Values from experiment

By experiment, one obtains for Ga (orthorhombic) an elastic constant C11 of 100 GPa.

Measurements on KAl3Si3O10(OH)2 (muscovite, 298 K) yield an elastic constant C11 of 184 GPa.